formula	density (experimental) [g/cm³]
FeZn13 (ζ, monoclinic)	7.18
Ca3Cr2Si3O12 (Ia-3d, uvarovite (garnet), printed as specific gravity)	3.8
CaMgSi2O6 (diopside)	3.29
Ni3(AsO4)2 (P21/c, xanthiosite)	5.47
PbAl3(PO4)2(OH)5(H2O) (R-3m, plumbogummite)	4.08
NpF3 (given as specific gravity)	9.12
Fe12Sb12O32S2 (versiliaite, measured specific gravity)	5.12
Pb2SiS4 (monoclinic, calculated from X-ray cell)	5.51
Na2AlSi3O8(OH) (ussingite)	2.5
HgSb4S8 (livingstonite)	5
Ni (Fm-3m, fcc, synthetic)	8.9
BaNiFe6O11 (R-3m, Y-type hexagonal ferrite)	5.38
FeCr2O4 (Fd-3m, spinel)	5.054
Ca2Mn7Si10O28(OH)2(H2O)5 (P-1, inesite)	3.03
NiP2 (Pa-3, pyrite)	4.7
Ag (annealed, >99.9% purity, 296 K)	10.49